As measured, Li (sublimation energy at 298 K, 298 K) is found to have a cohesive energy of 160.7 kJ/mol.

In (enthalpy of atomisation) was studied experimentally, and its cohesive energy equals 242.7 kJ/mol.

Cu (atomisation enthalpy at 298.15 K, 298.15 K) was studied experimentally, and its cohesive energy equals 338 kJ/mol.

As measured, Na (enthalpy of atomization) is found to have a cohesive energy of 108 kJ/mol.

As measured, Zr (sublimation enthalpy at 298.15 K, 298 K) is found to have a cohesive energy of 593 kJ/mol.

Mn (heat of sublimation) was studied experimentally, and its cohesive energy equals 283.4 kJ/mol.

Pb (atomization enthalpy at 298 K, not 0 K, 298 K) was studied experimentally, and its cohesive energy equals 195.2 kJ/mol.

As measured, Zr (P63/mmc, hcp, sublimation enthalpy, 298 K) is found to have a cohesive energy of 610.08 kJ/mol.

As measured, Sn (enthalpy of atomization at 298.15 K, 298.15 K) is found to have a cohesive energy of 302.1 kJ/mol.

As measured, Ga (heat of sublimation) is found to have a cohesive energy of 273.2 kJ/mol.

As measured, P (standard enthalpy of atomisation) is found to have a cohesive energy of 332.2 kJ/mol.

Re (standard enthalpy of atomisation, 298 K) was studied experimentally, and its cohesive energy equals 774 kJ/mol.

Mn (enthalpy of formation of the gas at 298.15 K, 298.15 K) was studied experimentally, and its cohesive energy equals 280.7 kJ/mol.

As measured, Zn (standard enthalpy of atomisation) is found to have a cohesive energy of 125 kJ/mol.

As measured, Pd (Fm-3m, A1 (fcc), enthalpy of sublimation at 298 K, 298 K) is found to have a cohesive energy of 376.6 kJ/mol.

As measured, Mn (enthalpy of atomisation at 298 K, 298 K) is found to have a cohesive energy of 283.3 kJ/mol.

As measured, Lu (P63/mmc, hcp, sublimation enthalpy at 298 K, 298 K) is found to have a cohesive energy of 427.6 kJ/mol.

As measured, AlSb (F-43m, zincblende, atomization enthalpy from thermochemical data, 298 K) is found to have a cohesive energy of 694 kJ/mol.

As measured, Be (atomisation enthalpy at 298.15 K, 298.15 K) is found to have a cohesive energy of 324.6 kJ/mol.

Ge (standard enthalpy of atomisation) was studied experimentally, and its cohesive energy equals 376.6 kJ/mol.

As measured, ScP is found to have a cohesive energy of 1062 kJ/mol.